Values from experiment

compound & method & optical gap [eV] \\
\hline
ZnBi2O6 (P42/mnm, trirutile, diffuse reflectance) & experiment & 1.7 \\
Cr2O3 (R-3c, corundum, assigned to O 2p-Cr 3d charge transfer, reflectance) & experiment & 3.3 \\
TiS3 (monoclinic, direct-gap Tauc fit, nanoribbons, diffuse reflectance Tauc plot) & experiment & 0.94 \\
YBa2Cu3O6 (charge-transfer gap, approximate) & experiment & 1.7 \\
Gd1.8Lu1.2Al5O12 (Ia-3d, garnet, UV/vis absorption) & experiment & 6.27 \\
PbTe (indirect transitions, extrapolated absorption edge, optical absorption, 300 K) & experiment & 0.29 \\
CuTeBr (spectral reflectance, 298 K) & experiment & 1.4 \\
Pb4SCl6 (Imm2, reflection spectra) & experiment & 2.5 \\
La0.9Ca0.1MnO3 (ceramic, direct, UV-vis absorption) & experiment & 1.73 \\
BN (hexagonal, 298 K) & experiment & 5.9 \\
C (amorphous, film, laser-ablated diamond-like carbon, 0.02 H per C, from eps_i^0.5 plot, lower than usual Tauc gap, ellipsometry) & experiment & 0.4 \\
BiSBr (E perpendicular to c, in the basal plane) & experiment & 1.97 \\